Measured properties

Experiment gives Dy2Mo7O24(H2O)8 a density of 3.682 g/cm³.
Experiments find that BiOI (P4/nmm, tetragonal) has a density of 7.922 g/cm³.
Experiments find that Rb2Mn2(SO4)3 (P213, langbeinite) has a density of 3.542 g/cm³.
Experiment gives Cu6Ag2Pb25Bi26S68 (neyite, calculated from X-ray cell) a density of 7.037 g/cm³.
Experiments find that NiS (millerite, specific gravity) has a density of 5.5 g/cm³.
Experiments find that Co3O4 (Fd-3m, spinel) has a density of 6.11 g/cm³.
Experiment gives BaCr8O13 (hexagonal, 288 K) a density of 5.4 g/cm³.
Experiment gives Dy (α', orthorhombic, 86 K) a density of 8.551 g/cm³.